Laboratory data

composition	Néel temperature (measured) [K]
Na2IrO3 (C2/m, approximate)	15
Tm (P63/mmc, cph, incommensurate)	58
SmRu4P12	16.5
Nd2Ir2O7 (Fd-3m, pyrochlore, weakly conducting sample, long-range Ir order, approximate; susceptibility anomaly at 105 K)	8
CrSBr (exfoliated bilayer flake)	136
PrBa2Cu3O6.44 (tetragonal, Pr sublattice ordering)	9
UPb3	31
PrFe2Ge2	14.2
FeTe (tetragonal, between PbO (B10) and Cu2Sb (C38) types, nominal formula, actual composition near FeTe0.9)	63
Dy (spiral order to paramagnetic transition)	179
Fe3(PO4)O3 (R3m)	175
MnSn2 (I4/mcm, CuAl2 (C16) type)	324
CsMnI3 (lower of two transitions)	8.2
TbB4 (P4/mbm, upper transition TN1; second transition at 24 K)	44
UIr4Al15 (P42/nmc, NdRh4Al15.4 type, approximate)	20
(Mn0.94Ga0.06)2O3 (cubic, upper magnetic transition TN1)	55
Dy (approximate; paramagnetic to helical antiferromagnet, zero field)	180
NdFeAsO (Fe sublattice ordering, undoped parent)	141
Sm (rhombohedral)	106
CeP	10.5
Cu0.5Ga0.5Cr2S4	31
MnAs0.9P0.1 (MnP type, approximate)	230
Tl2MnF5(H2O)	28
UO2	30
ZnCr2O4 (spinel, magnetostructural transition)	12.5
FeBO3	348.35
CoF2 (tetragonal)	38
FeCl2	23.45
ErCu2Si2 (I4/mmm, ThCr2Si2 type, very flat susceptibility maximum)	1.6
FeS (NiAs type, phase stable above 413 K)	593
Co2SiO4 (Pnma, olivine)	49.8
MnInCrS4	13